Experimental results

Experiments find that AgHgSI (high-temperature orthorhombic) has a unit cell of c = 7.071 Å.
Experiment gives CeN (Fm-3m, NaCl type, structure type probable) a unit cell of a = 5.01 Å.
Experiment gives Ba2MnCrF9 (tetragonal) a unit cell of a = 20.606 Å, c = 15.507 Å.
Experiments find that S (orthorhombic) has a unit cell of a = 10.465 Å, b = 12.866 Å, c = 24.486 Å.
Experiment gives Ti2AlC (P63/mmc, powder, 211 MAX) a unit cell of c = 13.6 Å.
Experiment gives Pd0.2Rh0.8Te2 (Pa-3, polycrystal, pyrite, prepared at 60 kbar, 1000 C) a unit cell of a = 6.478 Å.
Experiments find that GaAs (F-43m, zinc blende) has a unit cell of a = 5.63 Å.
Experiments find that Na6Ca2(Al6Si6O24)(SO4)2 (haüyne, 306 K) has a unit cell of a = 9.124 Å.
Experiments find that HfSe2 has a unit cell of a = 3.748 Å, c = 6.159 Å.
Experiments find that SrSO4 (celestine) has a unit cell of a = 8.371 Å, b = 5.355 Å, c = 6.87 Å.
Experiment gives La2CuO4 (distorted K2NiF4 type, pseudo-tetragonal cell) a unit cell of a = 3.807 Å, c = 13.17 Å.
Experiments find that (UO2)8(SO4)(OH)14(H2O)13 (jachymovite) has a unit cell of a = 18.553 Å, b = 9.276 Å, c = 13.532 Å.
Experiment gives HfGeTe (tetragonal) a unit cell of a = 3.87 Å, c = 8.5 Å.
Experiment gives Ta3B4 (δ, orthorhombic) a unit cell of a = 3.29 Å, b = 14 Å, c = 3.13 Å.
Experiments find that LiPb2(PO3)5 has a unit cell of a = 12.289 Å, b = 9.689 Å, c = 5.523 Å.
Experiment gives Ba8Fe6Ti16O49 (P63/mcm) a unit cell of a = 9.992 Å, c = 42.252 Å.